Measured properties

BP (293 K) | lab-measured | elastic constant C11 315 GPa
ZrC0.91 (adiabatic, 298 K) | lab-measured | elastic constant C11 472 GPa
Pb (Fm-3m, fcc, 501 K) | lab-measured | elastic constant C11 44.66 GPa
Si (adiabatic, 298 K) | lab-measured | elastic constant C11 165.7 GPa
MnO (500 K) | lab-measured | elastic constant C11 210.9 GPa
Ba2NaNb5O15 (orthorhombic 2mm) | lab-measured | elastic constant C11 239 GPa
Fe3O4 (magnetite, 298 K) | lab-measured | elastic constant C11 273 GPa
Te (trigonal, 298 K) | lab-measured | elastic constant C11 32.57 GPa
(NH4)2BeF4 (290 K) | lab-measured | elastic constant C11 33.33 GPa
Fe (Im-3m, bcc) | lab-measured | elastic constant C11 243.2 GPa
LiF (Fm-3m, rocksalt) | lab-measured | elastic constant C11 112 GPa
Ti0.9064Cr0.0936 (β (bcc), brine quenched) | lab-measured | elastic constant C11 133.1 GPa